As measured, CaBAsO5 (hexagonal, incongruent) is found to have a melting point of 975 °C.
NbC was studied experimentally, and its melting point equals 3387 °C.
In2Sn2S5 (incongruent) was studied experimentally, and its melting point equals 775 °C.
FeSi (cubic) was studied experimentally, and its melting point equals 1410 °C.
InI2 was studied experimentally, and its melting point equals 226 °C.
TiC0.95 (Fm-3m, NaCl type) was studied experimentally, and its melting point equals 3200 °C.
As measured, ZnS is found to have a melting point of 1745 °C.
RbNiCl3 was studied experimentally, and its melting point equals 718 °C.
As measured, P2O3 (molecular formula P4O6) is found to have a melting point of 23.8 °C.
HfCl4 (above the sublimation point, so under pressure) was studied experimentally, and its melting point equals 432 °C.
Pb3GeO5 was studied experimentally, and its melting point equals 740 °C.
As measured, NiAl3 (incongruent) is found to have a melting point of 854 °C.
CaAl4 (incongruent) was studied experimentally, and its melting point equals 700 °C.
As measured, I(OSO2F)3 is found to have a melting point of 32 °C.
Ag2GeTe3 (existence of the compound disputed) was studied experimentally, and its melting point equals 330 °C.
As measured, Lu2O3 (Cr-doped) is found to have a melting point of 2400 °C.
H2SO4(H2O) (monoclinic) was studied experimentally, and its melting point equals 8.62 °C.
As measured, Li2ZnSnS4 (orthorhombic) is found to have a melting point of 919 °C.
BeF2 was studied experimentally, and its melting point equals 540 °C.
CrO3 (Ama2) was studied experimentally, and its melting point equals 187 °C.
As measured, K2S5 is found to have a melting point of 206 °C.
As measured, SOCl2 is found to have a melting point of -104.5 °C.
As measured, CuBr is found to have a melting point of 492 °C.
Mg5Gd was studied experimentally, and its melting point equals 658 °C.
Cu was studied experimentally, and its melting point equals 1084 °C.
N2O4 (solid) was studied experimentally, and its melting point equals -10.95 °C.
As measured, Bi2Te3 (R-3m) is found to have a melting point of 575 °C.
MnFe2O4 was studied experimentally, and its melting point equals 1571 °C.
As measured, Ba(Mg0.3333Ta0.6667)O3 is found to have a melting point of 3100 °C.
EuSi2 (tetragonal, approximate) was studied experimentally, and its melting point equals 1500 °C.
ZrI4 (under elevated pressure, sublimes at 1 atm) was studied experimentally, and its melting point equals 499 °C.
BCl3 (P63, hexagonal) was studied experimentally, and its melting point equals -107 °C.